Experimental results

composition & method & diffusion coefficient [cm²/s] \\
\hline
ZnO (for O, 1473 K) & experiment & 3.5e-14 \\
Pb (3 at% Mg, for Mg, 523 K) & experiment & 1.1e-09 \\
GaAs (for Mg, 1173 K) & experiment & 1.4e-13 \\
(Ca0.8Sr0.2)3Co4O9 (ceramic, tracer D*, oxygen nonstoichiometric (O9+delta), for O, 1014 K) & experiment & 6.7e-10 \\
CoO (for Co, 1573 K) & experiment & 2e-08 \\
Sn (for Cu, along c, 298 K) & experiment & 2e-06 \\
CuI (interdiffusion, about 5 mol% concentration difference, for Ag, 685 K) & experiment & 1.56e-05 \\
Si (p-type, P vapour source, surface concentration 3e15 to 5e18 cm-3, for P, 1473 K) & experiment & 2.7e-12 \\